Laboratory data

- WO3 (ε (monoclinic), phase stable below -40 C): unit cell (lab-measured) a = 5.278 Å, b = 5.156 Å, c = 7.664 Å
- Cd4SiSe6 (α, monoclinic): unit cell (lab-measured) b = 7.359 Å
- MgSiO3 (enstatite): unit cell (lab-measured) a = 18.2 Å, b = 8.81 Å, c = 5.2 Å
- NaY9Si6O26 (apatite): unit cell (lab-measured) a = 9.33 Å, c = 6.75 Å
- SrLi0.25Nb0.75O3 (ceramic, perovskite): unit cell (lab-measured) a = 4.006 Å
- HoZn (Pm-3m, CsCl type, 298 K): unit cell (lab-measured) a = 3.548 Å
- Ba(N3)2: unit cell (lab-measured) a = 5.42 Å, b = 4.39 Å, c = 9.59 Å
- Co3O4 (cubic): unit cell (lab-measured) a = 8.056 Å
- W5Si3 (I4/mcm, body-centered tetragonal): unit cell (lab-measured) a = 9.64 Å, c = 4.93 Å
- Mg2Y (P63/mmc, MgZn2 type): unit cell (lab-measured) a = 6.038 Å
- Na2MoO4(H2O)2 (orthorhombic): unit cell (lab-measured) a = 10.566 Å, b = 13.892 Å, c = 8.482 Å
- Ni50.7Mn26.1Ga23.1 (10M martensite, pseudo-tetragonal axes): unit cell (lab-measured) a = 5.99 Å, c = 5.62 Å